As measured, La (β (fcc)) is found to have a superconducting temperature of 6 K.
LaRhSi3 (BaNiSn3 type) was studied experimentally, and its superconducting temperature equals 2.3 K.
As measured, Bi2Sr2Ca2Cu3O10 (Bi-2223, maximum observed in class) is found to have a superconducting temperature of 110 K.
Hg0.8Mo0.2Ba2CuO4.4 was studied experimentally, and its superconducting temperature equals 66 K.
DyMo6S8 (Chevrel phase) was studied experimentally, and its superconducting temperature equals 2 K.
As measured, YBa2Cu3O6.73 (Pmmm, orthorhombic) is found to have a superconducting temperature of 69 K.
Cu2Mo6S8 (R-3, Chevrel) was studied experimentally, and its superconducting temperature equals 11 K.
Nb (undeformed) was studied experimentally, and its superconducting temperature equals 9.2 K.
As measured, Pd2HfIn (polycrystal, Heusler, resistive midpoint) is found to have a superconducting temperature of 2.4 K.
As measured, V2Zr (Fd-3m, C15) is found to have a superconducting temperature of 7.7 K.
As measured, Y0.5La0.5Ba2Cu3O7 is found to have a superconducting temperature of 82 K.
RbOs2O6 (Fd-3m, β-pyrochlore, approximate) was studied experimentally, and its superconducting temperature equals 6.3 K.